## CuCl (point group Td)
Measured results
exciton binding energy: 190 meV